Experimental results

Al2O3 (ruby) by measurement -> Poisson's ratio 0.25
PbTe (Fm-3m, altaite) by measurement -> Poisson's ratio 0.3
Y (α) by measurement -> Poisson's ratio 0.243
Sn (I41/amd, β) by measurement -> Poisson's ratio 0.352